Measured properties

| formula | unit cell, measured |
|---|---|
| Ba8Cu5Si41 (Pm-3n, type-I clathrate, 298 K) | a = 10.317 Å |
| GdS (cubic) | a = 5.566 Å |
| HfOCl2(H2O)8 (powder, tetragonal) | a = 17.07 Å, c = 7.71 Å |
| FeN (γ″, zincblende) | a = 4.33 Å |
| SiO2 (Fd-3m, high-cristobalite) | a = 7.13 Å |
| Fe3B (orthorhombic) | a = 4.45 Å, b = 5.43 Å, c = 6.66 Å |
| (NH4)2Ca(SO4)2(H2O) (koktaite) | a = 10.17 Å, b = 7.15 Å, c = 6.34 Å |
| Al13Co4 (orthorhombic Al13Co4) | a = 14.6 Å, b = 8.1 Å, c = 12.5 Å |
| InSb (white tin type, metastable high-pressure phase retained at atmospheric pressure, 298 K) | a = 5.72 Å, c = 3.18 Å |
| PrRh4Sb9Sn3 (Im-3, filled skutterudite) | a = 9.267 Å |
| K7.2Tm3.6(SO4)9 (powder, monoclinic, unique axis c) | a = 13.284 Å, b = 18.087 Å, c = 13.26 Å |
| RuAsTe (arsenopyrite type, 298 K) | a = 6.36 Å |
| Ba2Fe14O22 (Y-type hexagonal ferrite) | a = 5.9 Å, c = 43.6 Å |
| Fe (298 K) | a = 2.87 Å |
| SnS (SnS type) | b = 3.988 Å |
| Al4.76Ge1.24O9.62 (mullite type) | a = 7.644 Å, b = 7.76 Å, c = 2.923 Å |